Reported measurements

compound	unit cell (experimental)
Cu (cubic)	a = 3.61 Å
CoPSe (Pa-3, pyrite type, high-pressure modification, 298 K)	a = 5.63 Å